Task: give the experimental result for PbSO4 (at 690.7 nm, anglesite, least principal value, 291 K).
Answer: refractive index 1.9

Q: What refractive index has been measured for C (Fd-3m, at 226.5 nm, diamond, Type IIa)?
A: 2.7.